Experimental results

By experiment, one obtains for Li2Se a formation enthalpy of -401.8 kJ/mol. By experiment, one obtains for La2(SO4)3 (298 K) a formation enthalpy of -3941.3 kJ/mol. By experiment, one obtains for Mg7Si8O22(OH)2 (Pnma, anthophyllite, 298 K) a formation enthalpy of -12064 kJ/mol. By experiment, one obtains for Ag2O (Pn-3, 298 K) a formation enthalpy of -31.1 kJ/mol. Measurements on NH4NO3 (solid, 298 K) yield a formation enthalpy of -366.1 kJ/mol. Measurements on Eu(OH)3 (amorphous) yield a formation enthalpy of -1317 kJ/mol. By experiment, one obtains for PH4I (tetragonal, 298 K) a formation enthalpy of -69.9 kJ/mol. By experiment, one obtains for CdCO3 (298 K) a formation enthalpy of -761 kJ/mol. By experiment, one obtains for NaF (298 K) a formation enthalpy of -571 kJ/mol. Measurements on ZnI2 (298.15 K) yield a formation enthalpy of -208.28 kJ/mol. By experiment, one obtains for NaAlSi2O6 (jadeite, 298 K) a formation enthalpy of -3032.8 kJ/mol. Measurements on Ca5(PO4)3OH yield a formation enthalpy of -6699 kJ/mol. Measurements on CsCl (298.15 K) yield a formation enthalpy of -442.31 kJ/mol. Measurements on BaS (298 K) yield a formation enthalpy of -443.8 kJ/mol. Measurements on Rb2O (298 K) yield a formation enthalpy of -330.34 kJ/mol. Measurements on Rh2O (298 K) yield a formation enthalpy of -100 kJ/mol. By experiment, one obtains for AmCO3OH(H2O)0.5 (298.15 K) a formation enthalpy of -1682.9 kJ/mol. By experiment, one obtains for SnCl2 (298 K) a formation enthalpy of -339.3 kJ/mol. Measurements on LaPO4 (monoclinic, 298 K) yield a formation enthalpy of -1912.5 kJ/mol. By experiment, one obtains for Na2Cr2O7(H2O)2 (298 K) a formation enthalpy of -2575 kJ/mol. By experiment, one obtains for AlI3 (298 K) a formation enthalpy of -314 kJ/mol. Measurements on Ca5Si6O17(H2O)3 (298 K) yield a formation enthalpy of -9928.6 kJ/mol. By experiment, one obtains for (NH4)2SO4 (298 K) a formation enthalpy of -1178 kJ/mol. Measurements on Th3N4 (hexagonal, 298 K) yield a formation enthalpy of -1305.4 kJ/mol.